Laboratory data

Experiment gives NH4Cl (solid, 290 K) a density of 1.5 g/cm³.